By experiment, one obtains for Ca(Er0.5Nb0.5)O3 (ceramic, perovskite, microwave frequency) a static permittivity of 32.

Measurements on La6ZnTi4O18 (ceramic, microwave frequency) yield a static permittivity of 37.7.

By experiment, one obtains for TiO2 (ceramic, 298 K) a static permittivity of 100.

Measurements on TiO2 (P42/mnm, rutile, at 10^4-10^6 Hz, in the basal plane) yield a static permittivity of 86.

By experiment, one obtains for La(Zn0.5Ti0.5)O3 (ceramic, microwave frequency, sol-gel prepared) a static permittivity of 30.

Measurements on SiO2 (amorphous, fused quartz, at 8.6 GHz, 523 K) yield a static permittivity of 3.7.

Measurements on SrTiO3 (cubic) yield a static permittivity of 310.

Measurements on Sm2BaCu0.5Zn0.5O5 (ceramic, at 10.6 GHz) yield a static permittivity of 13.4.

By experiment, one obtains for Bi0.99La0.0038Nd0.0062NbO4 (ceramic, microwave frequency) a static permittivity of 43.5.

Measurements on SiO (at 1 kHz, 298 K) yield a static permittivity of 5.8.

By experiment, one obtains for BN (amorphous, film, at 10 MHz, 80 nm thick, 300 K) a static permittivity of 5.9.

By experiment, one obtains for ZnTe (approximate, 298 K) a static permittivity of 9.

Measurements on Al2O3 (R-3c, α (sapphire), in the basal plane, 298 K) yield a static permittivity of 9.3.

Measurements on BaTiO3 (ceramic, tetragonal, approximate, low field, 298 K) yield a static permittivity of 1400.

By experiment, one obtains for TlCl (table mostly at 300 K) a static permittivity of 31.9.

Measurements on SiO2 (amorphous, fused silica, at 1 MHz, fiber, nearly pure silica) yield a static permittivity of 3.5.

By experiment, one obtains for Ta2O5 (amorphous, film, ALD film deposited at 250 C, about 4 at.% H) a static permittivity of 21.

Measurements on ThO2 (at 300 kHz, 298 K) yield a static permittivity of 18.9.

By experiment, one obtains for BaTiO3 (ceramic, at 1 MHz, 253 K) a static permittivity of 980.

By experiment, one obtains for BaTi4O9 (ceramic, at 6 GHz, 298 K) a static permittivity of 37.

Measurements on Sr4KLiNb10O30 (at 1.2 MHz, in the basal plane, 298 K) yield a static permittivity of 900.

Measurements on SmTaTi0.5Zr0.5O6 (ceramic, at microwave frequency) yield a static permittivity of 29.7.

By experiment, one obtains for Li3.04Mg2NbO6 (ceramic, rock-salt structure, at 9.85 GHz, nominal composition with excess Li) a static permittivity of 15.8.

By experiment, one obtains for BeO (ceramic, at 9.3 GHz, 298 K) a static permittivity of 6.77.

Measurements on NiSO4(H2O)6 (along a, 298 K) yield a static permittivity of 6.2.

By experiment, one obtains for S (rhombic, at 1 kHz, along [010], 298 K) a static permittivity of 4.

Measurements on CuBr (F-43m) yield a static permittivity of 8.6.

By experiment, one obtains for La3Nb0.5Ga5.5O14 (P321, langasite type, along a, 298 K) a static permittivity of 20.7.

By experiment, one obtains for C (Fd-3m, diamond, natural diamond) a static permittivity of 5.7.

Measurements on BaTiO3 (P4mm, tetragonal, constant stress, [111]-poled engineered domains, 20 um domain size, along [111]) yield a static permittivity of 2117.

Measurements on BaSO4 (barite, at 400 MHz; macro axis, along b) yield a static permittivity of 12.2.

Measurements on BaTiO3 (low audio frequency, representative value, 298 K) yield a static permittivity of 1200.